By experiment, one obtains for Sn (292 to 372 K) a heat capacity of 27.39 J/(mol K).